Values from experiment

Researchers measured Pb0.988(Ti0.48Zr0.52)0.976Nb0.024O3 (ceramic, tetragonal perovskite, free, perpendicular to poling axis) and found that its static permittivity is 1730.
Researchers measured Zn2Te3O8 (ceramic, at 4.9 GHz) and found that its static permittivity is 16.2.
When Ca0.2Sm0.8Mg0.4Ti0.6O3 (ceramic, at 6 GHz) is measured, the static permittivity is 26.
When Al2O3 (film, at 10 kHz, solution-processed, annealed at 400 C, 298 K) is measured, the static permittivity is 11.5.
Researchers measured BaTiO3 (ceramic, coarse-grained) and found that its static permittivity is 1200.
When CaZr0.985Ti0.015O3 (ceramic, at 4 GHz) is measured, the static permittivity is 29.
When Ba4Sm8.667Li2Ti18O54 (ceramic, microwave frequency) is measured, the static permittivity is 92.7.
Researchers measured LiNbO3 (unclamped (constant stress), along c, 298 K) and found that its static permittivity is 30.